The band gap of Co0.3333TiS2 is 0 eV, as it is metallic.

The valence and conduction bands of TiO₂ (rutile) are separated by 3.0 eV.